K3Pb7P3Cr3O24F2 (P63/m, powder, apatite, nominal composition) | experimental | unit cell a = 10.17 Å, c = 7.48 Å
GdAuCu4 (F-43m, powder, AuBe5 type, annealed at 500 C, value read from a graph, 298 K) | experimental | unit cell a = 7.14 Å